By experiment, one obtains for MoSi2 (tetragonal, 298 K) a thermal conductivity of 65 W/(m K). Measurements on K (Im-3m, bcc) yield a thermal conductivity of 99.2 W/(m K). Measurements on ReSi1.75 (monoclinic, vacancy-ordered C11b derivative, twinned domains; axes of parent C11b lattice, along [001], 298 K) yield a thermal conductivity of 5.65 W/(m K). By experiment, one obtains for LaCoO3 (300 K) a thermal conductivity of 1 W/(m K). Measurements on SiO2 (amorphous, glass, 298 K) yield a thermal conductivity of 1.38 W/(m K). By experiment, one obtains for SiC (ceramic, pressureless sintered, approximate) a thermal conductivity of 100 W/(m K). By experiment, one obtains for Be (polycrystal, O-30H grade, slight BeO content) a thermal conductivity of 215 W/(m K). By experiment, one obtains for Bi2Te3 (R-3m, rhombohedral) a thermal conductivity of 1.37 W/(m K). By experiment, one obtains for YAl3(BO3)4 (R32, along a) a thermal conductivity of 11.891 W/(m K). Measurements on Cu (polycrystal, pure, soft drawn, 223 K) yield a thermal conductivity of 395 W/(m K). Measurements on Ga (along b, 194 K) yield a thermal conductivity of 90 W/(m K). Measurements on Al2O3 (ceramic, 99% purity, 298 K) yield a thermal conductivity of 25 W/(m K). By experiment, one obtains for Ti (at STP) a thermal conductivity of 20 W/(m K). By experiment, one obtains for Al (Fm-3m, fcc, 373 K) a thermal conductivity of 240 W/(m K). Measurements on Be (100 K) yield a thermal conductivity of 890 W/(m K). By experiment, one obtains for SiO2 (quartz, along c, 343 K) a thermal conductivity of 9.3 W/(m K). By experiment, one obtains for TlGdTe2 (approximate value, 298 K) a thermal conductivity of 0.5 W/(m K). By experiment, one obtains for NbC (Fm-3m, B1 (NaCl)) a thermal conductivity of 11.2 W/(m K). By experiment, one obtains for LiF (500 K) a thermal conductivity of 7.5 W/(m K). By experiment, one obtains for Y3Al5O12 (Ia-3d, garnet) a thermal conductivity of 10 W/(m K). By experiment, one obtains for Pb (473 K) a thermal conductivity of 31.4 W/(m K). By experiment, one obtains for SiC (packaging-grade ceramic, 298 K) a thermal conductivity of 270 W/(m K). Measurements on Nb0.1Ta0.9 (4.2 K) yield a thermal conductivity of 8.6 W/(m K). By experiment, one obtains for Li a thermal conductivity of 88.1 W/(m K).